Values from experiment

Researchers measured GdCo4B (1a site, relative to 154SmPd source, for Gd, 4.2 K) and found that its isomer shift is 0.32 mm/s.
When Na2SbSO4F3 (relative to InSb, for Sb) is measured, the isomer shift is -5.1 mm/s.
Researchers measured Fe(H2O)6SiF6 (relative to iron metal, for Fe, 298 K) and found that its isomer shift is 1.28 mm/s.
Researchers measured Ca0.2Fe1.4Mg1.2Si3.5Al0.3O10(OH)2 (smectite, against Fe metal; tetrahedral Fe3+, 9% of area, for Fe, 298 K) and found that its isomer shift is 0.24 mm/s.
When SrFe12O19 (relative to Rh, 2b site, for Fe, 300 K) is measured, the isomer shift is 0.2 mm/s.
Researchers measured (Y0.84Sr0.16)Sr2Cu2.77Fe0.01(SO4)0.22O6.12 (Pmmm, polycrystal, vs metallic Fe at RT; species B, fivefold pyramidal Cu(1) site, for Fe, 298 K) and found that its isomer shift is 0.058 mm/s.
When NpSn3 (237Np, against NpAl2, for Np, 4.2 K) is measured, the isomer shift is 1.82 mm/s.
Researchers measured Cr2Te3O9 (against Cu-matrix source at 80 K, for Te, 80 K) and found that its isomer shift is 0.31 mm/s.
When SnBr2 (against alpha-Sn, for Sn, 80 K) is measured, the isomer shift is 1.93 mm/s.
When Li0.5Mg0.15Cr1.25Fe1.15O4 (ceramic, spinel, against alpha-Fe, octahedral B site, for Fe, 77 K) is measured, the isomer shift is 0.42 mm/s.
When NaI (129I, relative to ZnTe source, for I) is measured, the isomer shift is -0.46 mm/s.
When FeS2 (Pnnm, marcasite, relative to metallic Fe, natural sample, for Fe, 298 K) is measured, the isomer shift is 0.277 mm/s.
When Fe2O3 (γ (maghemite), B-site Fe3+, relative to metallic Fe at room temperature, for Fe, 298 K) is measured, the isomer shift is 0.37 mm/s.
When Sn (β, relative to BaSnO3, for Sn, 298 K) is measured, the isomer shift is 2.54 mm/s.
Researchers measured FeFe(CN)6 (low-spin Fe(III) site, relative to iron metal at room temperature, for Fe, 77 K) and found that its isomer shift is -0.06 mm/s.
When Co2.9Fe0.1S4 (against metallic Fe; octahedral Fe3+, for Fe, 298 K) is measured, the isomer shift is 0.25 mm/s.